Reported measurements

[measured] WB (ceramic): linear thermal expansion coefficient = 6.9 10⁻⁶/K
[measured] Pu (P21/m, α, mean over phase range, on heating): linear thermal expansion coefficient = 62 10⁻⁶/K
[measured] Sc (hcp): linear thermal expansion coefficient = 10.2 10⁻⁶/K
[measured] CaMg0.7Al0.6Si1.7O6 (clinopyroxene, along c): linear thermal expansion coefficient = 7.6 10⁻⁶/K
[measured] Cu (700 K): linear thermal expansion coefficient = 19.5 10⁻⁶/K
[measured] ZrW2O8 (mean over range spanning order-disorder transition, 293 to 973 K): linear thermal expansion coefficient = -5.08 10⁻⁶/K
[measured] ZnS (chemical vapour deposited, listed in a product specification, 473 K): linear thermal expansion coefficient = 7.2 10⁻⁶/K
[measured] Cr (298 K): linear thermal expansion coefficient = 4.63 10⁻⁶/K
[measured] SiC (polycrystal, CVD, typical value, process dependent): linear thermal expansion coefficient = 2.4 10⁻⁶/K
[measured] Sc2(WO4)3 (ceramic, orthorhombic, average, sintered at 1000 C for 6 h, 298 to 873 K): linear thermal expansion coefficient = -5.28 10⁻⁶/K
[measured] Ni (Fm-3m, fcc, 293 to 773 K): linear thermal expansion coefficient = 15.2 10⁻⁶/K
[measured] NaI (293 K): linear thermal expansion coefficient = 45.5 10⁻⁶/K
[measured] Al (99.5% purity (1350 aluminum), 223 to 293 K): linear thermal expansion coefficient = 21.8 10⁻⁶/K
[measured] TiO2 (tetragonal, 300 to 1772 K): linear thermal expansion coefficient = 8.82 10⁻⁶/K
[measured] TiC (cubic fcc, 298 to 573 K): linear thermal expansion coefficient = 7.6 10⁻⁶/K
[measured] TiB2 (CVD fiber): linear thermal expansion coefficient = 7.9 10⁻⁶/K
[measured] V (600 K): linear thermal expansion coefficient = 9.8 10⁻⁶/K
[measured] YB4 (P4/mbm, UB4 type, mean from 298 K to 773-973 K, in the basal plane): linear thermal expansion coefficient = 7.6 10⁻⁶/K
[measured] TiO2 (293 K): linear thermal expansion coefficient = 7.1 10⁻⁶/K
[measured] SiO2 (amorphous, sintered fused silica ceramic): linear thermal expansion coefficient = 0.54 10⁻⁶/K
[measured] MoSi2 (tetragonal): linear thermal expansion coefficient = 8 10⁻⁶/K
[measured] Pu (δ, within the phase's stability range): linear thermal expansion coefficient = -9 10⁻⁶/K
[measured] Ge (300 K): linear thermal expansion coefficient = 5.7 10⁻⁶/K
[measured] Fe2(MoO4)3 (orthorhombic Sc2(WO4)3 type, along c, 813 to 1073 K): linear thermal expansion coefficient = 0.71 10⁻⁶/K